Some typical values of the energy gap are 2.02 eV for Ni0.5Zn0.5Fe2O4 and 5.4 eV for zinc silicate (Zn2SiO4).